{"formula": "LiNbO3 (rhombohedral, 3m, r33, clamped)", "source": "lab-measured", "Pockels coefficient [pm/V]": 30.8}